Measured properties

## BaI2(H2O)2
Experimental results
formation enthalpy: -1221 kJ/mol

## NiS (298 K)
Experimental results
formation enthalpy: -92.88 kJ/mol

## SnBr2 (298 K)
Experimental results
formation enthalpy: -243.5 kJ/mol

## CdO (298 K)
Experimental results
formation enthalpy: -258.35 kJ/mol

## MgSiO3 (Pbca, enstatite, 298 K)
Experimental results
formation enthalpy: -1548.9 kJ/mol

## BaSiO3 (298 K)
Experimental results
formation enthalpy: -1618 kJ/mol

## SnO (298 K)
Experimental results
formation enthalpy: -286.4 kJ/mol

## ZnSe (α, 298.15 K)
Experimental results
formation enthalpy: -176 kJ/mol

## Na4NpO5 (β, 298.15 K)
Experimental results
formation enthalpy: -2315.4 kJ/mol

## Na3AlF6 (P21/c, cryolite, 298 K)
Experimental results
formation enthalpy: -3309.5 kJ/mol

## CuGaSe2
Experimental results
formation enthalpy: -316.6 kJ/mol

## MgBr2 (298 K)
Experimental results
formation enthalpy: -517.6 kJ/mol

## CaS (oldhamite, 298.15 K)
Experimental results
formation enthalpy: -477 kJ/mol

## V2O3 (R-3c, corundum)
Experimental results
formation enthalpy: -1229 kJ/mol

## Cu2Se (298 K)
Experimental results
formation enthalpy: -65.2 kJ/mol

## W3O8 (298 K)
Experimental results
formation enthalpy: -2232.2 kJ/mol

## PbS (cubic)
Experimental results
formation enthalpy: -101 kJ/mol

## UO2.95 (powder, α, hexagonal, 298.15 K)
Experimental results
formation enthalpy: -1211.3 kJ/mol

## NaPO3 (rhombic, 298 K)
Experimental results
formation enthalpy: -1220 kJ/mol

## KI (298 K)
Experimental results
formation enthalpy: -327.5 kJ/mol

## CuFe2O4 (α, 298 K)
Experimental results
formation enthalpy: -967.97 kJ/mol

## CaHPO4(H2O)2 (298 K)
Experimental results
formation enthalpy: -2404 kJ/mol

## Tm2O3 (cubic, 298 K)
Experimental results
formation enthalpy: -1888 kJ/mol

## MnS (Fm-3m, alabandite, 298 K)
Experimental results
formation enthalpy: -214.2 kJ/mol

## C60 (fullerene C60, 298 K)
Experimental results
formation enthalpy: 2327 kJ/mol

## PbWO4 (tetragonal, 298 K)
Experimental results
formation enthalpy: -1121.3 kJ/mol

## CaHPO4 (triclinic)
Experimental results
formation enthalpy: -1813 kJ/mol

## FeO1.05 (298 K)
Experimental results
formation enthalpy: -278.84 kJ/mol

## Eu2O3 (cubic, 298 K)
Experimental results
formation enthalpy: -1662.7 kJ/mol

## ReO3 (298 K)
Experimental results
formation enthalpy: -611.3 kJ/mol

## NaH (298 K)
Experimental results
formation enthalpy: -56 kJ/mol

## Ga2O3 (β, monoclinic)
Experimental results
formation enthalpy: -1089.1 kJ/mol